Values from experiment

composition, source, unit cell
FeF2 (tetragonal), measured, "a = 4.69 Å, c = 3.309 Å"
"RuGe (P213, cubic)", measured, a = 4.85 Å
Li8SnO6 (R-3), measured, "a = 5.46 Å, c = 15.28 Å"
"Al2(SeO4)3 (R-3, powder, rhombohedral)", measured, a = 8.29 Å
"Ni2MnGa (martensite, 7-fold modulated orthorhombic)", measured, "a = 4.215 Å, b = 29.302 Å, c = 5.557 Å"
"UO (Fm-3m, rock salt, sample also contained UO2, possibly some carbide or nitride)", measured, a = 4.93 Å
MgB2 (hexagonal), measured, "a = 3.086 Å, c = 3.524 Å"
"CoGa1.5Rh0.5O4 (Fd-3m, spinel, quenched from 1073 K)", measured, a = 8.391 Å
"Na8Al8Si16O48(H2O)24 (P63/mmc, gmelinite)", measured, "a = 13.75 Å, c = 10.05 Å"
"Fe0.974Ni0.01Sb0.016 (α-Fe solid solution, bcc, Sb-saturated at 600 C, 3.5 wt% Sb, 1 at% Ni)", measured, a = 2.878 Å
Cs7Fe7O2(AsO4)8, measured, "a = 8.464 Å, b = 23.146 Å, c = 10.214 Å"
"CuCo2S4 (Fd-3m, spinel (H1_1))", measured, a = 9.48 Å